Reported measurements

[experimental] GaAs (4.2 K): spin-orbit splitting of the valence band = 0.341 eV
[experimental] CdTe: spin-orbit splitting of the valence band = 0.91 eV
[experimental] CdTe (approximate): spin-orbit splitting of the valence band = 0.93 eV
[experimental] InAs (F-43m, zincblende): spin-orbit splitting of the valence band = 0.4 eV
[experimental] NaI (77 K): spin-orbit splitting of the valence band = 1.12 eV
[experimental] ZnSe (F-43m, zincblende): spin-orbit splitting of the valence band = 0.403 eV
[experimental] GaSb (F-43m, zincblende): spin-orbit splitting of the valence band = 0.75 eV
[experimental] Ga0.9In0.1Sb (polycrystal, 300 K): spin-orbit splitting of the valence band = 0.78 eV
[experimental] CdTe (F-43m, zincblende): spin-orbit splitting of the valence band = 0.91 eV